Measurements on KMg3AlSi3O10(OH)2 (phlogopite, 298.15 K) yield a formation enthalpy of -6260 kJ/mol. By experiment, one obtains for Ce(SO4)2 a formation enthalpy of -2340 kJ/mol. Measurements on CaSO4(H2O)2 (gypsum, 298 K) yield a formation enthalpy of -2020 kJ/mol. Measurements on In2O3 (Ia-3, bixbyite) yield a formation enthalpy of -926 kJ/mol. Measurements on B4C (298 K) yield a formation enthalpy of -72 kJ/mol. By experiment, one obtains for Na2Si2O5 (298.15 K) a formation enthalpy of -2470 kJ/mol. Measurements on Cu2O (298 K) yield a formation enthalpy of -170 kJ/mol. By experiment, one obtains for NiO (298 K) a formation enthalpy of -245 kJ/mol. By experiment, one obtains for BaCrO4 (Pnma, 298 K) a formation enthalpy of -1450 kJ/mol. By experiment, one obtains for La2O3 (trigonal) a formation enthalpy of -1790 kJ/mol. By experiment, one obtains for SeO2 (298 K) a formation enthalpy of -229 kJ/mol. Measurements on NaBr(H2O)2 (298 K) yield a formation enthalpy of -952 kJ/mol. By experiment, one obtains for BaSO4 (barite, 298 K) a formation enthalpy of -1470 kJ/mol. Measurements on NbGe0.15 (cubic Nb3Ge, 298 K) yield a formation enthalpy of -17 kJ/mol. By experiment, one obtains for K2S (298 K) a formation enthalpy of -365 kJ/mol. Measurements on KO2 yield a formation enthalpy of -280 kJ/mol. By experiment, one obtains for BaO a formation enthalpy of -557 kJ/mol. Measurements on BiF3 (298 K) yield a formation enthalpy of -900 kJ/mol. Measurements on BaH2 (298 K) yield a formation enthalpy of -191 kJ/mol. By experiment, one obtains for UB2 (hexagonal) a formation enthalpy of -164 kJ/mol. By experiment, one obtains for Sb2S3 (298 K) a formation enthalpy of -158 kJ/mol. Measurements on As4S4 (298 K) yield a formation enthalpy of -138 kJ/mol. By experiment, one obtains for NiWO4 (monoclinic, 298 K) a formation enthalpy of -1130 kJ/mol. Measurements on BeF2 (alpha) yield a formation enthalpy of -1030 kJ/mol.